Measured properties

As measured, Al2O3 (ceramic, 99.6% Al2O3 substrate, 373 K) is found to have a thermal conductivity of 25.5 W/(m K).
As measured, Ga2O3 (β, Sn-doped, along [-201], 298 K) is found to have a thermal conductivity of 15.3 W/(m K).